Researchers measured BaMn2Fe16O27 (W-type hexagonal ferrite, 0 K) and found that its saturation moment per atom is 0.6 μB. Researchers measured NdCo2B2 and found that its saturation moment per atom is 0.25 μB. Researchers measured Ni0.925Sb0.075 (extrapolated to 0 K) and found that its saturation moment per atom is 0.24 μB. Researchers measured Y(Co0.84Al0.16)2 and found that its saturation moment per atom is 0.073 μB. When La2NiMnO6 (film, double perovskite, on LaAlO3, grown at 300 mTorr O2, approximate, 10 K) is measured, the saturation moment per atom is 0.4 μB. Researchers measured SrFe12O19 (M-type hexagonal ferrite, 0 K) and found that its saturation moment per atom is 0.64 μB. Researchers measured Co (bulk value) and found that its saturation moment per atom is 1.7 μB. When Lu2Fe14C (powder, 4.2 K) is measured, the saturation moment per atom is 1.6 μB. Researchers measured BaFe12O19 (M-type hexagonal ferrite, 0 K) and found that its saturation moment per atom is 0.62 μB. When In1.9Fe0.1O3 (film, dilute magnetic oxide film, printed per 3d dopant ion) is measured, the saturation moment per atom is 0.028 μB. When Sc2MnIr5B2 (approximate) is measured, the saturation moment per atom is 0.12 μB. Researchers measured MnBi (extrapolated to 0 K, 0 K) and found that its saturation moment per atom is 2 μB.